compound, source, unit cell
"MgSiF6(H2O)6 (R-3, I6_1 type)", measured, "a = 9.58 Å, c = 9.91 Å"
Ca10Si18O46(H2O)18 (okenite), measured, "a = 9.69 Å, b = 7.28 Å, c = 22.02 Å"
Zr3V3O (hydrogen-free compound), measured, a = 12.17 Å
Ni5P4 (Ni5P4 type), measured, c = 11.016 Å